Measured properties

- ErSI (hexagonal): density (lab-measured) 5.39 g/cm³
- Cr2O3 (R-3c, corundum, 298 K): density (lab-measured) 5.225 g/cm³
- AlN (ceramic, hot pressed, typical value): density (lab-measured) 3.25 g/cm³
- CaGeO3 (perovskite): density (lab-measured) 5.17 g/cm³
- Na2Al12O19 (hexagonal): density (lab-measured) 3.33 g/cm³
- Sn (α (grey)): density (lab-measured) 5.76 g/cm³
- NdP5O14 (P21/c, monoclinic I): density (lab-measured) 3.37 g/cm³
- SmSI (R-3m, rhombohedral): density (lab-measured) 5.28 g/cm³
- PbFe12O19 (P63/mmc, magnetoplumbite (M-type), 298 K): density (lab-measured) 5.7 g/cm³
- Li2Ti2O5 (cubic): density (lab-measured) 3.5 g/cm³
- KFe(MoO4)2 (P-3c1): density (lab-measured) 3.48 g/cm³
- Ca2Mg5Si8O22(OH)2 (C2/m, tremolite): density (lab-measured) 2.97 g/cm³
- NH4Cr(SO4)2(H2O)12 (cubic alum): density (lab-measured) 1.718 g/cm³
- KNO2 (293 K): density (lab-measured) 1.9 g/cm³
- TiFe0.9Mn0.1: density (lab-measured) 6.5 g/cm³
- SrPd5 (P6/mmm, Cu5Ca type): density (lab-measured) 9.266 g/cm³
- ReF7 (cubic, 298 K): density (lab-measured) 4.32 g/cm³
- TlBr (180 K): density (lab-measured) 7.615 g/cm³
- BCl3 (P63, hexagonal, calculated from crystal structure): density (lab-measured) 1.8 g/cm³
- MgSO4(H2O)1 (C2/c, kieserite): density (lab-measured) 2.57 g/cm³
- Mn3(PO4)(BO3)(H2O)3 (Pnma, seamanite, calculated from measured cell): density (lab-measured) 3.09 g/cm³
- Pb3Zn3TeO6(VO4)2 (cheremnykhite, calculated from X-ray cell): density (lab-measured) 6.44 g/cm³
- SmB66 (cubic, theoretical density): density (lab-measured) 2.66 g/cm³
- MgAl2O4 (Fd-3m, spinel, specific gravity of mineral): density (lab-measured) 3.6 g/cm³